Measured properties

[lab-measured] KH2PO4: density = 2.3 g/cm³
[lab-measured] V2O5: density = 3.335 g/cm³
[lab-measured] MnAl2O4 (galaxite, given as specific gravity): density = 4.03 g/cm³
[lab-measured] NaLi2BO3 (P21/c, directly measured density): density = 2.28 g/cm³
[lab-measured] B4C (ceramic, true specific gravity): density = 2.52 g/cm³
[lab-measured] Pd3Pb2Se2 (calculated from X-ray cell): density = 10.1 g/cm³
[lab-measured] EuIn2P2 (hexagonal, X-ray density from lattice parameters, 90 K): density = 5.799 g/cm³
[lab-measured] KH2PO4 (tetragonal, 293 K): density = 2.34 g/cm³
[lab-measured] SrBr2(H2O)6: density = 2.428 g/cm³
[lab-measured] Nb (293 K): density = 8.6 g/cm³
[lab-measured] Pt (approximate, specific gravity relative to water at 39 F): density = 21.5 g/cm³
[lab-measured] Ag2O (cubic, 298 K): density = 7.22 g/cm³
[lab-measured] SrSO4 (celestite, X-ray density): density = 3.972 g/cm³
[lab-measured] CaWO4 (scheelite, specific gravity of natural mineral): density = 6.1 g/cm³
[lab-measured] NaCl (Fm-3m, rock salt, approximate, 298 K): density = 2.18 g/cm³
[lab-measured] CuFeS2 (I-42d, chalcopyrite, X-ray density): density = 4.18 g/cm³
[lab-measured] NiAs: density = 7.78 g/cm³
[lab-measured] ZnO (hexagonal (6mm)): density = 5.68 g/cm³
[lab-measured] ThGeSe (tetragonal, calculated from lattice parameters): density = 8.91 g/cm³
[lab-measured] FeB49 (theoretical density): density = 2.35 g/cm³
[lab-measured] Np (Pnma, α, 298 K): density = 20.48 g/cm³
[lab-measured] Na2B10O16(H2O)10 (sborgite, monoclinic): density = 1.71 g/cm³
[lab-measured] K2Sr(SO4)2 (kalistrontite, X-ray density from cell): density = 3.32 g/cm³
[lab-measured] GaP: density = 4.138 g/cm³